Reported measurements

According to lab measurements, Cu (sublimation enthalpy to atoms) has a cohesive energy of 337.4 kJ/mol.